{"formula": "CaMg(SiO3)2 (at 589 nm, diopside, natural gem material, some Fe replacing Mg, greatest principal value)", "source": "experimental", "refractive index": 1.701}
{"formula": "Al2SiO5 (Pnma, at 589 nm, sillimanite, natural mineral in migmatite, greatest principal value)", "source": "experimental", "refractive index": 1.677}
{"formula": "CaWO4 (long-wavelength electronic limit n_inf, extrapolated, along c)", "source": "experimental", "refractive index": 1.898}
{"formula": "KI (at 5000 nm)", "source": "experimental", "refractive index": 1.63}
{"formula": "Mg5(SiO4)2F2 (at 589 nm, chondrodite, middle principal value)", "source": "experimental", "refractive index": 1.594}
{"formula": "Pb3ZnNb2O9 (at 632.8 nm, perovskite, in the basal plane, 293 K)", "source": "experimental", "refractive index": 2.5}
{"formula": "CaMg0.82Fe0.18(CO3)2 (R-3, at 589 nm, dolomite, along c)", "source": "experimental", "refractive index": 1.5133}
{"formula": "Si (amorphous, film, at 4100 nm, sputtered, unhydrogenated, density 2.29 g/cm3)", "source": "experimental", "refractive index": 3.84}
{"formula": "KBr (at 18519 nm)", "source": "experimental", "refractive index": 1.48}
{"formula": "PbNb4O11 (at 457.9 nm, greatest principal value)", "source": "experimental", "refractive index": 2.5047}
{"formula": "TlCl", "source": "experimental", "refractive index": 2.193}
{"formula": "TiO2 (at 589 nm, brookite, least principal value)", "source": "experimental", "refractive index": 2.583}